Measured properties

In the laboratory, Tl (sublimation enthalpy to monatomic gas at 298 K, 298 K) shows a cohesive energy of 182.2 kJ/mol.
In the laboratory, K (atomisation enthalpy) shows a cohesive energy of 89 kJ/mol.